compound & method & bulk modulus [GPa] \\
\hline
Fe2SiO4 (Pnma, fayalite, pressure derivative assumed 4) & experiment & 134 \\
KCoF3 (Pm-3m, perovskite, adiabatic, 298 K) & experiment & 78.67 \\
Mg2SiO4 (beta, adiabatic) & experiment & 174 \\
K & experiment & 3.61 \\
Ni2SiO4 (Fd-3m, spinel, K' fixed at 4) & experiment & 227 \\
Fe2SiO4 (Pnma, powder, fayalite) & experiment & 123.9 \\
SnO2 (P42/mnm, cassiterite (rutile), isothermal, K' fixed at 7, 298 K) & experiment & 218 \\
Tb & experiment & 40 \\